- SnO2 (P42/mnm, rutile, K' fixed at 7): bulk modulus (experimental) 218 GPa
- TlCl (Pm-3m, CsCl type, adiabatic, 298 K): bulk modulus (experimental) 23.63 GPa
- Al2La: bulk modulus (experimental) 69 GPa
- Pt: bulk modulus (experimental) 283 GPa
- Mn2SiO4 (isothermal, isotropic average, 700 K): bulk modulus (experimental) 118.4 GPa
- KI (Fm-3m, rock salt, adiabatic, 295 K): bulk modulus (experimental) 12.13 GPa
- MgAl7O11.5 (Fd-3m, spinel, adiabatic, 298 K): bulk modulus (experimental) 216 GPa
- HfGeO4 (I41/a, scheelite): bulk modulus (experimental) 242 GPa
- Na (isothermal, 298 K): bulk modulus (experimental) 6.2 GPa
- MnO (isothermal, 350 K): bulk modulus (experimental) 145.2 GPa
- SiC (ceramic, sintered, 1273 K): bulk modulus (experimental) 191 GPa
- V (powder, isothermal, Birch-Murnaghan fit with K' fixed at 4.27): bulk modulus (experimental) 154 GPa
- Y2O3 (cubic): bulk modulus (experimental) 150 GPa
- ZnO (P63mc, wurtzite, isothermal, Hill average, 293 K): bulk modulus (experimental) 143.03 GPa
- GaAs: bulk modulus (experimental) 76.9 GPa
- Fe2O3 (R-3c, powder, hematite): bulk modulus (experimental) 199 GPa
- Al: bulk modulus (experimental) 82 GPa
- Rh: bulk modulus (experimental) 271 GPa
- MgO (crystalline, 298 K): bulk modulus (experimental) 163 GPa
- Al2O3 (isothermal, isotropic average from single-crystal moduli, 300 K): bulk modulus (experimental) 252 GPa
- Fe3S (I-4, tetragonal, Cr3P type, isothermal, fitted with K' = 3.8, NaCl-B2 pressure scale, 300 K): bulk modulus (experimental) 156 GPa
- Er (measurement temperature between 1 and 300 K): bulk modulus (experimental) 41.1 GPa
- La2CuO4 (ceramic, corrected to zero porosity): bulk modulus (experimental) 122 GPa
- CaO (adiabatic, isotropic average, 600 K): bulk modulus (experimental) 107.6 GPa
- TlCl (Pm-3m, CsCl type, adiabatic, 300 K): bulk modulus (experimental) 24.04 GPa
- BaBiO3: bulk modulus (experimental) 157 GPa
- SiO2 (P42/mnm, stishovite): bulk modulus (experimental) 288 GPa
- LiNO3: bulk modulus (experimental) 40 GPa
- C (diamond, adiabatic, 298 K): bulk modulus (experimental) 443 GPa
- TiN: bulk modulus (experimental) 292 GPa
- CuGaS2 (gallite): bulk modulus (experimental) 96 GPa
- MgGeO3 (powder, ilmenite): bulk modulus (experimental) 195 GPa